Researchers measured KNO2 (specific gravity) and found that its density is 1.9 g/cm³.
When CsBr (300 K) is measured, the density is 4.433 g/cm³.
When Be (specific gravity relative to water at 4 C) is measured, the density is 1.85 g/cm³.
Researchers measured TlCl (Pm-3m, CsCl type (B2)) and found that its density is 7 g/cm³.
When BeAl2O4 (chrysoberyl, synthetic alexandrite, flux-grown, Cr-doped) is measured, the density is 3.73 g/cm³.
When Zr(SiO4) (zircon, mineral, listed as specific gravity) is measured, the density is 4.7 g/cm³.
When MgCO3 (R-3c, magnesite, at STP) is measured, the density is 3.01 g/cm³.
Researchers measured CsBr (Pm-3m, CsCl structure, 293 K) and found that its density is 4.45 g/cm³.
Researchers measured CrCl3(H2O)6 ([Cr(H2O)4Cl2]Cl.2H2O) and found that its density is 1.836 g/cm³.
Researchers measured Pb2(UO2)(AsO4)2 (P-1, hallimondite) and found that its density is 6.4 g/cm³.
When Cr2O3 (R-3c, corundum) is measured, the density is 5.21 g/cm³.
Researchers measured UHg2 (hexagonal) and found that its density is 15.29 g/cm³.